Laboratory data

formula & method & elastic constant C12 [GPa] \\
\hline
Pd (140 K) & experiment & 175.58 \\
Ag (Fm-3m, fcc, 300 K) & experiment & 93.67 \\
KI (Fm-3m, NaCl type, 298 K) & experiment & 4.36 \\
In (bct, 77 K) & experiment & 40.56 \\
PbS & experiment & 35 \\
Na (298 K) & experiment & 6.33 \\
KI (cubic, 300 K) & experiment & 4.5 \\
Li2B4O7 (tetragonal (4mm)) & experiment & 3.57 \\